Measured properties

Researchers measured NH4Al2Br7 (bridging bond in M2X7 anion, for Al-Br) and found that its bond length is 2.43 Å.
Researchers measured NdFeO3 (Pnma, shortest rare earth-O distance, for Nd-O) and found that its bond length is 2.343 Å.
Researchers measured SmS (powder, black semiconducting phase, for Sm-S, 298 K) and found that its bond length is 2.98 Å.
When Fe (α, approximate, for Fe-Fe) is measured, the bond length is 2.5 Å.